{"formula": "Ti48.5Al51.5 (P4/mmm, L1_0, effective value)", "source": "experimental", "vacancy formation energy [eV]": 1.4}
{"formula": "Au", "source": "experimental", "vacancy formation energy [eV]": 0.98}
{"formula": "Pb (Fm-3m, fcc)", "source": "experimental", "vacancy formation energy [eV]": 0.5}
{"formula": "Au (monovacancy, formation entropy assumed 1.5k)", "source": "experimental", "vacancy formation energy [eV]": 1.01}
{"formula": "Al", "source": "experimental", "vacancy formation energy [eV]": 0.67}
{"formula": "Sb (rhombohedral)", "source": "experimental", "vacancy formation energy [eV]": 1.4}
{"formula": "Fe79Si21 (Fm-3m, DO3, approximate, formation enthalpy, Fe sublattice, for Fe)", "source": "experimental", "vacancy formation energy [eV]": 1.1}
{"formula": "Ag (Fm-3m, fcc)", "source": "experimental", "vacancy formation energy [eV]": 1.09}